## NaAlSi2O6 (jadeite (clinopyroxene), mean of 6 bonds, M1 site, for Al-O)
Experimental results
bond length: 1.9 Å

## Ba3W2O9 (R-3c, powder, Cs3Tl2Cl9 type, terminal oxygen, for W-O)
Experimental results
bond length: 1.8 Å

## Sn4P3 (hR7, mean Sn-P distance, for Sn-P)
Experimental results
bond length: 2.8 Å

## KCr3O8 (Cr(VI), tetrahedral, for Cr-O)
Experimental results
bond length: 1.6 Å

## MnO2 (P42/mnm, pyrolusite (β, rutile type), average Mn-O distance, for Mn-O)
Experimental results
bond length: 1.9 Å

## Mg2SiO4 (Pnma, olivine (α), average over polyhedra, for Si-O, 298 K)
Experimental results
bond length: 1.6 Å

## Ga2O3 (β, tetrahedral Ga, for Ga-O)
Experimental results
bond length: 1.8 Å

## OsP2 (Pnnm, marcasite/loellingite type, two of the six cation-anion bonds, for Os-P, 298 K)
Experimental results
bond length: 2.4 Å

## LaN (Fm-3m, rocksalt, for La-N)
Experimental results
bond length: 2.7 Å

## KN3 (I4/mcm, KHF2 type, tetragonal, for N-N)
Experimental results
bond length: 1.2 Å

## Cs (Im-3m, A2 (bcc), for Cs-Cs, 173 K)
Experimental results
bond length: 5.3 Å

## Pb0.92Mo6S8 (R-3, rhombohedral, shortest intracluster distance, within Mo3 triangle, for Mo-Mo)
Experimental results
bond length: 2.7 Å

## MoO3 (shorter of the listed distances for this pair, for Mo-O)
Experimental results
bond length: 1.7 Å

## K2CuCl4(H2O)2 (P42/mnm, for K-Cl)
Experimental results
bond length: 3.3 Å

## GaS (hexagonal, for Ga-Ga)
Experimental results
bond length: 2.5 Å

## Na2ZnCl4(H2O)3 (P31m, for Zn-Cl)
Experimental results
bond length: 2.3 Å